Measured properties

When AgNO3 (III-IV phase boundary, 473 K) is measured, the transition pressure is 3.9 GPa.
When Zn4Si2O7(OH)2(H2O) (hemimorphite, approximate, to unspecified high-pressure phase) is measured, the transition pressure is 2.5 GPa.
When CdS (P63mc, wurtzite, to rocksalt, hydrostatic pressure) is measured, the transition pressure is 2.3 GPa.
Researchers measured Zr(WO4)2 (amorphous, to a second amorphous phase) and found that its transition pressure is 19 GPa.
Researchers measured KHg2 (Imma, KHg2 type, to hP3-UHg2 type, 298 K) and found that its transition pressure is 2.5 GPa.
When SnO (P4/nmm, litharge, to orthorhombic distortion, 298 K) is measured, the transition pressure is 2.5 GPa.
Researchers measured CuAlO2 (delafossite, onset, to unidentified high-pressure phase, complete by 37 GPa) and found that its transition pressure is 34 GPa.
When Er (hP4 (La type), to cF4 (Cu type), 298 K) is measured, the transition pressure is 67 GPa.